Experiments find that Mg (P63/mmc, hcp, 99.99% Mg) has a heat of fusion of 8.786 kJ/mol.
Experiments find that CaF2 has a heat of fusion of 29.706 kJ/mol.